Table 9. Bandgap of some solids
Material	$E_g$ (eV)
NiO	3.85
SrNi2Ge2	0
CdCNi3	0
Ni3Th7	0